Experimental results

## Sr10(SiO4)3(SO4)3F2 (hexagonal, directly measured, not X-ray density)
Lab-measured results
density: 4 g/cm³

## NpF3 (P-3c1, LaF3 type)
Lab-measured results
density: 9.12 g/cm³

## Zr (β, high-temperature phase)
Lab-measured results
density: 6.41 g/cm³

## ZrSiO4 (I41/amd, zircon, 298 K)
Lab-measured results
density: 4.668 g/cm³

## UAl3
Lab-measured results
density: 6.8 g/cm³

## BaB12H12(H2O)6 (Cmcm)
Lab-measured results
density: 1.675 g/cm³

## BaMn9O16(OH)4 (psilomelane, natural sample with minor impurities)
Lab-measured results
density: 4.71 g/cm³

## MnCO3 (R-3c, rhodochrosite, pure composition)
Lab-measured results
density: 3.7 g/cm³

## ZrB12 (Fm-3m, UB12 type, theoretical, from lattice)
Lab-measured results
density: 3.7 g/cm³

## CdSO4 (293 K)
Lab-measured results
density: 4.69 g/cm³

## Si3N4 (ceramic)
Lab-measured results
density: 3.3 g/cm³

## Tm (P63/mmc, hcp)
Lab-measured results
density: 9.3 g/cm³